Measured properties

| compound | monoclinic angle β [°], measured |
|---|---|
| K2Ni4(PO4)2(P2O7) | 102.91 |
| Fe2TiO5 (monoclinic pseudobrookite, monoclinic C2 cell) | 116.2 |
| LaNbO4 (M (monoclinic)) | 94.4 |
| AsSbS3 (getchellite, synthetic, partially disordered As/Sb) | 116.37 |
| Cu3(OH)2(CO3)2 (azurite) | 92.4 |
| Eu(OH)2Cl (1s monoclinic) | 111.33 |
| FeNb3Se10 | 114.46 |
| O2 (α) | 132.53 |